By experiment, one obtains for Ho (P63/mmc, hcp, paramagnetic to helical) a Néel temperature of 132 K. By experiment, one obtains for CeMo6S8 (magnetic ordering, probably antiferromagnetic) a Néel temperature of 2.8 K. By experiment, one obtains for Pr0.5Ca0.5MnO3 (film, epitaxial film on LSAT (011)) a Néel temperature of 150 K. By experiment, one obtains for NiO (face-centered cubic) a Néel temperature of 520 K. Measurements on BiCr0.8Ga0.2O3 (C2/c) yield a Néel temperature of 81 K. Measurements on Mn3Pt (atomically ordered) yield a Néel temperature of 475 K. By experiment, one obtains for YMnO3 (P63cm, hexagonal) a Néel temperature of 80 K. By experiment, one obtains for NiF2 (P42/mnm, rutile) a Néel temperature of 73 K. By experiment, one obtains for Dy (upper limit of helical magnetic structure) a Néel temperature of 178 K. By experiment, one obtains for Cr0.96S (approximate) a Néel temperature of 450 K. Measurements on YFeO3 (Pnma) yield a Néel temperature of 644 K. Measurements on K3C60(NH3) (face-centered orthorhombic, approximate value) yield a Néel temperature of 45 K.